Values from experiment

formula, source, defect level below the conduction band [eV]
"SiC (P63mc, 4H, shallow level, acceptor (0|-), earlier assigned as double acceptor (-|2-), for W)", experimental, 0.17
"SiC (4H, for V)", experimental, 0.97
"SiC (P63mc, film, 4H, acceptor, for V)", experimental, 0.97
"Si (interstitial, for Cr)", experimental, 0.24
Si (for O), experimental, 0.15
"AlAs (F-43m, zincblende, donor, Si-doped sample, for Si, 300 K)", experimental, 0.07
"GaN (carbon-related, for C)", experimental, 2
"GaP (F-43m, zincblende, recombination centre, for Mg-O complex)", experimental, 0.14
"ZnS (2+ ground state, optical photoionization threshold, for Eu, 298 K)", experimental, 2.2
Si (for Co), experimental, 0.53
"ZnS (double donor, activation energy, transition printed as V_S(2-) to V_S(-), for S vacancy)", experimental, 0.14
"Si (substitutional, for Co)", experimental, 0.41
"GaAs (radiative donor centre, for As vacancy-Zn complex)", experimental, 0.14
"In2O3 (donor, for O vacancy)", experimental, 0.02
"Si (interstitial carbon, for C)", experimental, 0.12
Si (for O interstitial-B interstitial pair), experimental, 0.27